| composition | electron mobility [cm²/(V s)], experimental |
|---|---|
| (In0.71Ga0.29)2O3 (film, 4.2e+20 carriers per cm³, n-type, sputtered film, vacuum heat-treated, Hall) | 18 |